SiC (P63mc, 4H, acceptor, shallower of two Ti levels, for Ti) | experimental | defect level below the conduction band 0.11 eV
C (Fd-3m, diamond, donor, substitutional, optical ionization energy, approximate, for N) | experimental | defect level below the conduction band 2.2 eV
GaN (electron trap, thermal energy without capture barrier, 24 GeV proton irradiated, for N vacancy) | experimental | defect level below the conduction band 0.08 eV
Ge (donor, substitutional, for P) | experimental | defect level below the conduction band 0.013 eV
GaAs (electron trap, thermal activation energy, for EL2 defect) | experimental | defect level below the conduction band 0.82 eV
Si (seen as a shoulder between the divacancy peaks, for substitutional phosphorus-interstitial carbon pair (PsCi)) | experimental | defect level below the conduction band 0.29 eV
Si (donor, 0/+, for Ti) | experimental | defect level below the conduction band 0.28 eV
Si (E center, electron-irradiated n-type collector, for vacancy-phosphorus complex) | experimental | defect level below the conduction band 0.44 eV
Si (Pd-related centre with C2v symmetry, for Pd) | experimental | defect level below the conduction band 0.18 eV
KCl (optical ionisation threshold of F' centre (halogen vacancy with two electrons), not thermal depth, for F' center) | experimental | defect level below the conduction band 1.1 eV
GaAs (hole trap, n-type, for dislocation) | experimental | defect level below the conduction band 1.1 eV
SiC (film, 4H, Z1/2, (=/0) transition, activation energy for electron emission, n-type N-doped epilayer, for C vacancy) | experimental | defect level below the conduction band 0.64 eV